Experimental results

compound	core-level binding energy (measured) [eV]
LiI (3p1/2, for I)	930.8
Al (1s, for Al)	1559
Fe2O3 (main Fe line, for Fe)	711
NaH2PO4 (P 2p, referenced to C 1s at 285.0 eV, for P)	134.2
MnO2 (2p3/2, for Mn)	642.6
Cs2MoOCl5 (Mo 3d5/2, for Mo)	231.9
RuS2 (Ru 3p3/2, for Ru)	462.7
KCl (2p3/2, C 1s = 285.0 eV reference, for K)	293
AuAl2 (4f7/2, for Au)	84.5
Bi (5p1/2, for Bi)	118.8
AlF3 (R-3c, powder, α, 2s, charge reference C 1s 285 eV, for Al)	121.6
WO3 (film, 4d5/2, for W)	247.1
Eu (3s, for Eu)	1800
Cu3BiS3 (2p3/2, after surface cleaning, for S)	161.47
Mo (L1 edge (2s), for Mo)	2865.5
Na2TeO4 (3d5/2, for Te)	576.6